{"formula": "BaSn2.16Pb0.84 (P63/mmc, Ni3Sn type, M = mixed Sn/Pb site, within M3 triangles, for M-M)", "source": "experimental", "bond length [Å]": 3.136}
{"formula": "CaMgSi2O6 (C2/c, diopside, mean over eight M2-O distances, natural near-ideal crystal, for Ca-O)", "source": "experimental", "bond length [Å]": 2.498}
{"formula": "GeO2 (P42/mnm, rutile type, mean over MO6 octahedron, for Ge-O)", "source": "experimental", "bond length [Å]": 1.882}
{"formula": "V (for V-V)", "source": "experimental", "bond length [Å]": 2.632}